Laboratory data

## Dy6CoSi2S14 (hexagonal, calculated from X-ray cell)
Experimental results
density: 5.4 g/cm³

## Sr2PdO3 (Immm, powder, X-ray density)
Experimental results
density: 6.1 g/cm³

## Al2SiO5 (andalusite)
Experimental results
density: 3.2 g/cm³

## NaNH2 (Fddd, orthorhombic)
Experimental results
density: 1.4 g/cm³

## B4C (ceramic, sintered, typical value)
Experimental results
density: 2.5 g/cm³

## Sr(N3)2 (Fddd)
Experimental results
density: 2.7 g/cm³

## Ni3S2 (heazlewoodite, at STP)
Experimental results
density: 5.9 g/cm³

## ThAl2
Experimental results
density: 6.8 g/cm³

## PdCl2 (291 K)
Experimental results
density: 4 g/cm³

## K2Ca2Mg(SO4)4(H2O)2 (polyhalite)
Experimental results
density: 2.8 g/cm³

## Bi4Ta2O11
Experimental results
density: 9.3 g/cm³

## Li6VCl8 (Fm-3m, powder)
Experimental results
density: 2.3 g/cm³

## ZnO (zincite)
Experimental results
density: 5.6 g/cm³

## Ta2O5 (β, orthorhombic)
Experimental results
density: 8.3 g/cm³

## Mg2SiO4 (Imma, powder, β (orthorhombic, Ibmm), calculated from X-ray unit cell)
Experimental results
density: 3.5 g/cm³

## FeSO4(H2O)7 (P21/c, melanterite, from X-ray cell)
Experimental results
density: 1.9 g/cm³

## LiGd(MoO4)2 (I41/a, scheelite)
Experimental results
density: 5.2 g/cm³

## Te (printed as specific gravity)
Experimental results
density: 6.2 g/cm³

## Al2O3 (ceramic, indicative value)
Experimental results
density: 3.9 g/cm³

## Ba0.5Al3(SO4)2(OH)6 (R-3m, walthierite, calculated from X-ray cell)
Experimental results
density: 3 g/cm³

## KNO3 (given as specific gravity)
Experimental results
density: 2.1 g/cm³

## NiAl
Experimental results
density: 5.9 g/cm³

## HgS (P3121, cinnabar, specific gravity of mineral)
Experimental results
density: 8.1 g/cm³

## InSb (300 K)
Experimental results
density: 5.8 g/cm³

## MgCO3(H2O)5 (lansfordite)
Experimental results
density: 1.7 g/cm³

## Li3AsO4 (288 K)
Experimental results
density: 3.1 g/cm³

## Al2O3 (hexagonal, theoretical density)
Experimental results
density: 4 g/cm³

## Sm1.32Pb1.68Ge1.67Se7 (hexagonal, calculated from X-ray cell)
Experimental results
density: 6.5 g/cm³

## SrBr2 (Eu2+-doped)
Experimental results
density: 4.2 g/cm³

## Mg3Al2Si3O12 (Ia-3d, pyrope, garnet, specific gravity of mineral)
Experimental results
density: 3.6 g/cm³

## RhPS (pyrite-type derivative, 298 K)
Experimental results
density: 6.1 g/cm³

## K2B4O7(H2O)5 (hexagonal)
Experimental results
density: 1.7 g/cm³